Reported measurements

| composition | density [g/cm³], measured |
|---|---|
| Mg (P63/mmc, hcp, approximate, solid near melting point, 923 K) | 1.65 |
| Nd2S3 (orthorhombic) | 5.5 |
| K2Ag2GeSe4 (orthorhombic) | 4.56 |
| Cu2S (III, chalcocite, orthorhombic, natural mineral, 298 K) | 5.792 |
| Pb2(UO2)3(AsO4)2(OH)4(H2O)5 (P21/m, hügelite, calculated from X-ray cell) | 5.8 |
| HoB4 (tetragonal) | 6.88 |
| Fe2Si2O6 (ferrosilite (orthorhombic)) | 3.96 |
| MgB3O3(OH)5(H2O)5 (P-1, kurnakovite, calculated from X-ray cell) | 1.855 |
| Ag2MoO4 (cubic, 298 K) | 6.18 |
| Ag0.5Pb3Sb0.5Te4 (cubic, calculated from X-ray cell) | 7.834 |
| WC (hexagonal, theoretical density) | 15.55 |
| BaBr2(H2O)2 (C2/c, monoclinic) | 3.824 |